Y2O3 (film, Y 3d5/2, for Y) was studied experimentally, and its core-level binding energy equals 156.8 eV.
As measured, Bi1.1Fe0.9O3 (R3c, ceramic, 2p1/2, Fe3+, for Fe) is found to have a core-level binding energy of 725.1 eV.
As measured, MoO3 (3d3/2, for Mo) is found to have a core-level binding energy of 235.6 eV.
As measured, Pd (3d5/2, for Pd) is found to have a core-level binding energy of 335 eV.
ZnIn2S4 (layered, 4d5/2, relative to valence band maximum, for In, 298 K) was studied experimentally, and its core-level binding energy equals 17.77 eV.
NiO (film, 2p3/2 main line, thin oxide on Ni, relative to Ni Fermi level, for Ni) was studied experimentally, and its core-level binding energy equals 854.4 eV.
As measured, Pd (4p, unresolved doublet, for Pd) is found to have a core-level binding energy of 51.8 eV.
Pd (4s, very weak peak, for Pd) was studied experimentally, and its core-level binding energy equals 88 eV.
Ba7Nb3.8Cr0.2MoO20.1 (hexagonal perovskite-related, 3d3/2, for Nb) was studied experimentally, and its core-level binding energy equals 210 eV.
CuSe (2p3/2, for Cu) was studied experimentally, and its core-level binding energy equals 932.2 eV.
As measured, Pa (5d5/2, for Pa) is found to have a core-level binding energy of 94 eV.
As measured, C (monolayer, graphene, C 1s, on Ni(111), bridge-top domains, for C) is found to have a core-level binding energy of 284.8 eV.
As measured, Gd2CuO4 (1s, main peak, approximate, for O) is found to have a core-level binding energy of 528.5 eV.
As measured, GaAs ((110) face, 3d, relative to valence band maximum, not corrected for surface shift, for Ga) is found to have a core-level binding energy of 18.78 eV.
As measured, CsCl (3d5/2, for Cs) is found to have a core-level binding energy of 724.9 eV.
Y3Al5O12 (Ia-3d, garnet, Al 2p, tetrahedral Al site, for Al) was studied experimentally, and its core-level binding energy equals 73.5 eV.
Zn (3p3/2, for Zn) was studied experimentally, and its core-level binding energy equals 88.7 eV.
As measured, Sr (3p3/2, for Sr) is found to have a core-level binding energy of 269.8 eV.
As measured, AlF3 (powder, η, F 1s, main species, referenced to Au 4f7/2 at 84 eV, for F) is found to have a core-level binding energy of 689.1 eV.
InSb (4d, relative to valence-band maximum, for In) was studied experimentally, and its core-level binding energy equals 17.8 eV.
As measured, K3Cr(OH)6Mo6O18(H2O)7 (2p3/2, C 1s = 285.0 eV reference, for Cr) is found to have a core-level binding energy of 577.9 eV.
As measured, CuCo2S4 (carrollite, 2p3/2, untreated surface, for Co) is found to have a core-level binding energy of 778 eV.
FeS2 (pyrite, 2p1/2, cleaved surface before etching, for S) was studied experimentally, and its core-level binding energy equals 163.7 eV.
CsBr (3p3/2, for Cs) was studied experimentally, and its core-level binding energy equals 997.4 eV.